Experimental results

By experiment, one obtains for PbFe2(VO4OH)2 (P-1, mounanaite) a density of 4850 kg/m³.
By experiment, one obtains for Sc (α, hcp, 297 K) a density of 2989 kg/m³.
By experiment, one obtains for Al (approximate rounded engineering value) a density of 2700 kg/m³.
Measurements on MgCO3 (trigonal, 298 K) yield a density of 2958 kg/m³.
Measurements on Cu0.7059Zn0.2941 (rolled) yield a density of 8560 kg/m³.
By experiment, one obtains for ThO2 (Fm-3m, thorianite, fluorite type) a density of 9860 kg/m³.
By experiment, one obtains for ZrO2 (P21/c, baddeleyite) a density of 5850 kg/m³.
By experiment, one obtains for OsO4 (298 K) a density of 4900 kg/m³.
By experiment, one obtains for In (polycrystal, 100 K) a density of 7430 kg/m³.
Measurements on Zr (343 K) yield a density of 6490 kg/m³.
By experiment, one obtains for Te (γ-Se type) a density of 6237 kg/m³.
Measurements on H2O (ice, theoretical density, 246 K) yield a density of 917 kg/m³.
By experiment, one obtains for H2O (ice, 270 K) a density of 917.5 kg/m³.
By experiment, one obtains for Cd (293 K) a density of 8652 kg/m³.
Measurements on H2 (solid, para-hydrogen, at triple point, 13.803 K) yield a density of 86.503 kg/m³.
Measurements on Fe2O3 (polishing rouge, 293 K) yield a density of 5200 kg/m³.
Measurements on KH (298 K) yield a density of 1470 kg/m³.
Measurements on Ho2(WO4)3 (C2/c) yield a density of 7800 kg/m³.
By experiment, one obtains for Pb (fcc, solid at the melting point, 600 K) a density of 11020 kg/m³.
Measurements on Pu (100 K) yield a density of 20170 kg/m³.
By experiment, one obtains for Cr (whisker) a density of 7197 kg/m³.
Measurements on CaBr2 (298 K) yield a density of 3353 kg/m³.
By experiment, one obtains for Pb (solid at melting point, 600 K) a density of 11020 kg/m³.
Measurements on FeS (hexagonal, 298 K) yield a density of 4740 kg/m³.